Si0.785Ge0.2C0.015 (film, 1e+17 carriers per cm³, n-type, RTA-formed contact, with Pt(Si0.785Ge0.2C0.015)) by measurement -> Schottky barrier for electrons 0.66 eV
ZnS (vacuum-cleaved surface, with Au, 298 K) by measurement -> Schottky barrier for electrons 2 eV
Si (n-type, with IrSi3) by measurement -> Schottky barrier for electrons 0.94 eV
GaAs (n-type, Pt/W bilayer contact, unreacted, approximate, with W) by measurement -> Schottky barrier for electrons 0.7 eV
SiC (P63mc, (0001) face, 6H, n-type, Si-face, as-deposited sputtered contact, with TaSi2) by measurement -> Schottky barrier for electrons 1.2 eV
GaAs (n-type, highest reported value, with Mg, 300 K) by measurement -> Schottky barrier for electrons 0.66 eV
SiC (F-43m, film, 3C, n-type CVD epilayer, chemically etched, with Au) by measurement -> Schottky barrier for electrons 1.15 eV
SiC (4H, n-type, C-face, with Ti) by measurement -> Schottky barrier for electrons 1.25 eV
Si (n-type, amorphous alloy contact, as-sputtered, with Fe45W55) by measurement -> Schottky barrier for electrons 0.61 eV
SiO2 (amorphous, typical value, with Ni) by measurement -> Schottky barrier for electrons 3.7 eV
SiC (4H, n-type, diode labelled 473 K, ideality factor 1.225, with Ni) by measurement -> Schottky barrier for electrons 1.625 eV
GaN (with Pd) by measurement -> Schottky barrier for electrons 1.11 eV